Experimental results

| formula | Schottky barrier for electrons [eV], measured |
|---|---|
| Ge (n-type, effective barrier, sputtered nitride, with WN0.06) | 0.47 |
| Si (n-type, highest reported value, with Ir2Si3) | 0.85 |
| Si (n-type, zero-bias effective barrier, with Cr, 298 K) | 0.58 |
| GaN (1e+16 carriers per cm³, graphene contact, Si-doped n-type, after annealing, with C) | 0.7 |
| SiO2 (amorphous, film, zero oxide field, with Mg) | 2.2 |
| GaAs (2e+17 carriers per cm³, n-type, Ti/Pt/Au contact, cleaned in open air, ideality 1.02, with Ti) | 0.78 |
| Si ((111) face, n-type, NiSi2 reacted from Ni film, mixed A and B grains, typical value, with NiSi2) | 0.72 |
| GaAs (n-type, apparent barrier, annealed at 100 C, inhomogeneous interface, with Al) | 0.83 |
| Si (n-type, approximate, with MoSi2) | 0.55 |
| AlN (film, apparent barrier, ideality factor 5.5, Si-doped n-type, 2 nm GaN cap, with Pt, 293 K) | 0.9 |
| Ge (n-type Ge, no interlayer, with Ti) | 0.55 |
| SiC (n-type, lightly doped, with CoSi2) | 1.1 |
| In0.1Ga0.9N (film, 6e+17 carriers per cm³, n-type, Ir/Au bilayer contact, as-deposited, with Ir) | 1 |
| GaAs ((001) face, as-deposited contact, with Ta) | 0.72 |
| Si ((111) face, n-Si with SiOx surface layer, with Hg) | 0.73 |
| ZnO (acid etched, with Pd) | 0.6 |